| formula | unit cell, lab-measured |
|---|---|
| CeVO4 (tetragonal) | b = 7.41 Å, c = 6.51 Å |